Measured properties

compound	linear thermal expansion coefficient (experimental) [10⁻⁶/K]
Al2O3 (fiber)	7
LiB3O5 (along b, 298 to 423 K)	27.3
Os (along c, 600 K)	7
Mg2Si2O6 (protoenstatite, mean, above 1080 C, along a)	14.5
BeO (ceramic, mean up to the stated temperature)	11.1
Sb (polycrystal, cast, specific gravity 6.88, 263 K)	9.88
SiC (ceramic, sintered with B, 3.10 g/cm3, 293 to 1273 K)	4.9
Tb (P63/mmc, hcp, 298 to 1273 K)	11.7
Cu2Se (berzelianite, 298 K)	14
TlCl (cubic, 293 to 333 K)	53
BaZrO3 (film, cubic, flame-sprayed coating, 10% porosity, 294 to 1373 K)	6.3
Be (sintered)	12
Bi2Te3 (along c, 600 K)	24
Na (mean, mostly over 0-100 C)	71
KBr (cubic, temperature range uncertain)	42
Pd (288 to 298 K)	11.67